[lab-measured] KEr(MoO4)2 (zero field, k = (0,0,0), mode AxCz): magnetic order = antiferromagnetic
[lab-measured] Pt0.9925Co0.0075 (polycrystal): magnetic order = ferromagnetic
[lab-measured] FeRh (G-type, near-equiatomic, low temperature): magnetic order = antiferromagnetic
[lab-measured] Tb3Ga5O12 (powder, garnet): magnetic order = antiferromagnetic
[lab-measured] BaNi2(AsO4)2 (R-3, collinear, moments in ab plane): magnetic order = antiferromagnetic
[lab-measured] KMnF3 (4.2 K): magnetic order = antiferromagnetic
[lab-measured] CrF3 (R-3c, VF3 type, canted): magnetic order = antiferromagnetic
[lab-measured] EuSe (Fm-3m, NaCl type, MnO-type order below 1.8 K in zero field): magnetic order = antiferromagnetic
[lab-measured] SrCoO2.5 (film, brownmillerite, epitaxial on (001) SrTiO3): magnetic order = antiferromagnetic
[lab-measured] Gd5Si3 (hexagonal): magnetic order = antiferromagnetic
[lab-measured] Ni(OH)2 (4.2 K): magnetic order = antiferromagnetic
[lab-measured] TlCrSe2 (powder): magnetic order = ferromagnetic
[lab-measured] TmMn0.9Fe0.1O3 (P63cm, powder, hexagonal): magnetic order = antiferromagnetic
[lab-measured] Fe7Si8O22(OH)2 (amphibole (grunerite)): magnetic order = antiferromagnetic
[lab-measured] Pr0.67Sr0.33MnO3: magnetic order = ferromagnetic
[lab-measured] NpSn3 (Pm-3m, AuCu3 type): magnetic order = antiferromagnetic